Q: What unit cell has been measured for UB12 (Fm-3m, ZrB12 type)?
A: a = 7.468 Å.

Task: give the experimental result for CsFeF4 (α, orthorhombic, 298 K).
Answer: unit cell c = 6.557 Å

Task: give the experimental result for La1.92Sr0.08CuO3.99 (powder, orthorhombic distorted K2NiF4 type).
Answer: unit cell a = 5.368 Å, b = 5.368 Å, c = 13.2 Å

Q: What unit cell has been measured for Th(MoO4)2 (β (orthorhombic, low-temperature))?
A: b = 10.22 Å.

Q: What unit cell has been measured for Sr (Fm-3m, ccp, average of several determinations, 298 K)?
A: a = 6.086 Å.

Task: give the experimental result for ZrC (face-centred cubic).
Answer: unit cell a = 4.69 Å

Task: give the experimental result for AgGaP2O7 (NaFeP2O7 (II) type).
Answer: unit cell a = 7.299 Å, b = 7.921 Å, c = 9.458 Å

Task: give the experimental result for K9.9Na11.2Ba78.9Nb178.9O536.7 (tetragonal tungsten bronze).
Answer: unit cell a = 12.502 Å, c = 4.011 Å

Q: What unit cell has been measured for Fe(NH3)6I2 (K2PtCl6 type)?
A: a = 10.97 Å.

Task: give the experimental result for MnTe (hP4).
Answer: unit cell a = 4.14 Å

Q: What unit cell has been measured for Hg2Ba2YCu2O7.55?
A: a = 3.861 Å, c = 28.915 Å.

Q: What unit cell has been measured for Ti2Cu3 (P4/nmm, Ti2Cu3 type)?
A: a = 3.14 Å.